Reported measurements

| compound | density [g/cm³], experimental |
|---|---|
| AlPO4 (monoclinic, calculated from X-ray cell) | 2.222 |
| InPrTe3 (hexagonal) | 7.01 |
| TeO2 (α) | 6.02 |
| MgCO3(H2O)3 (nesquehonite) | 1.852 |
| Rb3BiCl6 (298 K) | 3.24 |
| WCl2 (powder, described as amorphous powder) | 5.436 |
| UO3 (288 to 298 K) | 7.29 |
| Ta2O5 (α) | 8.37 |
| CsCl (Pm-3m, CsCl type) | 3.97 |
| Mg2(CO3)(OH)2(H2O)3 (artinite, given as specific gravity, rounded) | 2 |
| Ge8Sb2Te11 (amorphous) | 5.5 |
| CsF (Fm-3m, halite type) | 4.65 |
| Al2O3 (R-3c, sapphire, Ti-doped laser crystal) | 3.98 |
| Ti4AlN3 (polycrystal, less than 1 vol% TiN) | 4.6 |
| Ni3(AsO4)2(H2O)8 (annabergite, specific gravity) | 3.07 |
| CuI (marshite, printed as specific gravity) | 5.68 |
| La4Si3O12 (hexagonal) | 5.3 |
| CaAl2Si4O12(H2O)6 (chabasite) | 2.1 |
| RuSi (P213, FeSi type) | 8.25 |
| Ta (293 K) | 16.67 |
| MnPtI6(H2O)9 (293 K) | 3.604 |
| ThGeO4 (I41/a, scheelite (α), directly measured density) | 7.98 |
| ZrB2 | 6.118 |
| SiC (ceramic, hot-pressed, porosity below 1%) | 3.2 |
| B2S5 (tetragonal, 298 K) | 1.85 |
| MoS2 (P63/mmc, molybdenite, calculated from X-ray cell) | 5.05 |
| NaMnTe2 (P3m1, X-ray density) | 4.068 |
| Ag2Hg3 (moschellandsbergite, calculated from X-ray cell) | 13.41 |
| Sm2(SO4)3(H2O)8 (monoclinic) | 2.93 |
| USiO4 (I41/amd, coffinite) | 7.185 |
| FeTa2O6 (tantalite) | 8.2 |
| Ca(VO3)2(H2O)4 (P-1, rossite, measured specific gravity) | 2.45 |